Experimental results

## Mg4Zn7
Measured results
monoclinic angle β: 102.5 °

## SOCl2
Measured results
monoclinic angle β: 100.1 °

## Pr3Fe27.56Ti1.44 (Nd3(Fe,Ti)29 type)
Measured results
monoclinic angle β: 96.89 °

## Pb3O2(SO4) (α)
Measured results
monoclinic angle β: 102.4 °

## KNa3SrSi8O19(H2O)4.3 (TR04, rhodesite series)
Measured results
monoclinic angle β: 91.81 °

## Mg3Si2O5(OH)4 (clinochrysotile 1Mc1)
Measured results
monoclinic angle β: 94.2 °

## NaH3(SeO3)2 (I, alternative axes a'=a+c, b'=-b, c'=-c, 298 K)
Measured results
monoclinic angle β: 91.133 °

## RbSb2F7 (monoclinic)
Measured results
monoclinic angle β: 96.67 °

## Cs8Cu2GeSe14 (monoclinic)
Measured results
monoclinic angle β: 113.75 °

## AsS (realgar, monoclinic, 298 K)
Measured results
monoclinic angle β: 106.55 °

## K2NH(SO3)2 (monoclinic)
Measured results
monoclinic angle β: 91.2 °

## Na5Fe3F14 (monoclinic low-temperature form)
Measured results
monoclinic angle β: 90 °